Experimental results

formula & method & cohesive energy [eV per atom] \\
\hline
Ti2O3 (heat of atomization of crystalline solid) & experiment & 6.7 \\
PtI2 & experiment & 2.9 \\
GaP (F-43m, zincblende) & experiment & 3.6 \\
Cu & experiment & 3.5 \\
LaB6 (atomisation enthalpy at 298 K, 298 K) & experiment & 6.2 \\
Nb & experiment & 7.6 \\
Po (standard sublimation enthalpy) & experiment & 1.5 \\
Cr (heat of sublimation) & experiment & 4 \\
Li (298 K) & experiment & 1.6 \\
Al3Ta (I4/mmm, DO22, derived from heat of formation) & experiment & 4.8 \\
AlN (P63mc, wurtzite) & experiment & 5.8 \\
CuO (monoclinic, 0 K) & experiment & 3.8 \\
P (298 K) & experiment & 3.4 \\
C (graphite) & experiment & 7.3 \\
Hf (P63/mmc, α (hcp)) & experiment & 6.4 \\
Na (heat of vaporisation to monatomic gas, extrapolated to 0 K, 0 K) & experiment & 1.1 \\
NaI (Fm-3m, NaCl structure) & experiment & 2.6 \\
UN (cubic, atomization enthalpy at 298 K, 298 K) & experiment & 6.7 \\
I (atomization enthalpy of standard state, 298 K) & experiment & 1.1 \\
Ba (standard sublimation enthalpy) & experiment & 1.9 \\
SrO & experiment & 5.2 \\
Ni (heat of sublimation) & experiment & 4.5 \\
Ag (heat of atomization) & experiment & 2.9 \\
W (heat of sublimation) & experiment & 8.7 \\